| composition | band gap [eV], measured |
|---|---|
| SrZnSnSe4 (orthorhombic) | 2.14 |
| NaF (approximate value, 298 K) | 12.0 |
| CdSe (P63mc, wurtzite, direct (Γ, A valence band), extrapolated to 0 K, 0 K) | 1.84 |
| CdS (hexagonal) | 2.42 |
| In0.49Ga0.51P (direct, lattice-matched to GaAs) | 1.9 |
| GaP (indirect) | 2.38 |
| InAs (direct, low temperature) | 0.42 |
| GaAs (film, MOCVD epitaxial layer, band edge, 12 K) | 1.52 |
| C (diamond, indirect, 300 K) | 5.2 |
| CdS (P63mc, wurtzite, direct, polarisation average, 298 K) | 2.49 |
| SiO2 (amorphous, film, thermal oxide on Si, 1.7 to 5.2 nm thick, O1s photoelectron energy loss) | 8.95 |
| CuInS2 (from A exciton series limit, wavelength-modulated reflection, 77 K) | 1.61 |
| SrCdSnSe4 (orthorhombic) | 1.54 |
| NaTaO3 (perovskite, approximate) | 4.0 |
| Te (trigonal, from electrical and optical measurements) | 0.33 |
| SiC (F-43m, zincblende, indirect, 300 K) | 2.42 |